What is the energy gap of YB2C2? It has none, as it is a metal.

Th2C3 is a metal (E_g = 0 eV).

W2C is a metal (E_g = 0 eV).

SrC6 is metallic, so its energy gap is 0 eV.